In the laboratory, CuInSe2 (I-42d, chalcopyrite) shows a refractive index of 2.7.
In the laboratory, K3Li2Nb5O15 (at 1064.2 nm, in the basal plane, 303 K) shows a refractive index of 2.208.
In the laboratory, BaSO4 (at 589 nm, least principal value) shows a refractive index of 1.637.
In the laboratory, Na2BaTi2(Si2O7)2 (at 589 nm, batisite, middle principal value) shows a refractive index of 1.732.
In the laboratory, Al2O3 (at 589 nm, corundum, single value) shows a refractive index of 1.77.
According to lab measurements, LiAl6(Si7Al)O20(OH)10 (at 589 nm, lunijianlaite, least principal value) has a refractive index of 1.576.
According to lab measurements, HgS (at 3390 nm, trigonal (32), along c) has a refractive index of 2.9.
In the laboratory, KAlSi3O8 (at 589 nm, orthoclase, mean of principal indices) shows a refractive index of 1.52.
In the laboratory, CaAl2Si2O8 (at 589 nm, biaxial negative form, greatest principal value) shows a refractive index of 1.5885.
According to lab measurements, CdS (wurtzite, 298 K) has a refractive index of 2.51.
In the laboratory, (Zr(SO4)2)2(H2O)3 (at 589 nm, monoclinic, least principal value) shows a refractive index of 1.612.
In the laboratory, MnTiO3 (at 589 nm, pyrophanite, in the basal plane) shows a refractive index of 2.481.
According to lab measurements, GaAs (F-43m, zincblende, 300 K) has a refractive index of 3.59.
In the laboratory, Zn5AgInS7 (at 1064 nm, hexagonal, in the basal plane) shows a refractive index of 2.32.
In the laboratory, C (Fd-3m, at 177 nm, diamond, type I, 300 K) shows a refractive index of 3.5.
According to lab measurements, Ca4B10O19(H2O)7 (at 589 nm, priceite, natural, Furnace Creek, least principal value) has a refractive index of 1.571.
According to lab measurements, C (Fd-3m, at 313 nm, diamond, 287 K) has a refractive index of 2.5254.
According to lab measurements, BaTiSi3O9 (at 589 nm, benitoite, mean of highest and lowest indices) has a refractive index of 1.78.
In the laboratory, PbS (at 88.56 nm) shows a refractive index of 0.651.
According to lab measurements, Ca4Al2Fe2O10 (at 589 nm, brownmillerite, least principal value) has a refractive index of 1.98.
According to lab measurements, LiI(H2O)3 (at 589 nm, middle principal value) has a refractive index of 1.655.
According to lab measurements, WSe2 (monolayer, at 633 nm) has a refractive index of 4.5501.
According to lab measurements, UO2TeO3 (at 589 nm, schmitterite, middle principal value) has a refractive index of 2.05.
In the laboratory, AlN (P63mc, at 1550 nm, wurtzite, along c) shows a refractive index of 2.16.
In the laboratory, CaF2 (at 4000 nm) shows a refractive index of 1.4.
According to lab measurements, (NH4)6MnMo9O32(H2O)8 (in the basal plane) has a refractive index of 1.757.
In the laboratory, KAlSi3O8 (at 480 nm, sanidine, least principal value) shows a refractive index of 1.5265.
According to lab measurements, NaAlSiO4 (at 589 nm, nepheline (hexagonal), in the basal plane) has a refractive index of 1.526.
According to lab measurements, FeSO4(NH4)2SO4(H2O)6 (monoclinic) has a refractive index of 1.4915.
In the laboratory, MgSO4 (at 589 nm, single value listed) shows a refractive index of 1.56.
According to lab measurements, CoGa2O4 (Fd-3m, at 800 nm, spinel) has a refractive index of 1.98.
According to lab measurements, Y3Al5O12 (at 589 nm, 293 K) has a refractive index of 1.823.